{"formula": "TiS3", "source": "measured", "density [g/cm³]": 3.22}
{"formula": "Ca(Al0.5Nb0.5)O3 (perovskite-type)", "source": "measured", "density [g/cm³]": 4.455}